GeI4 | measured | cohesive energy 1.92 eV per atom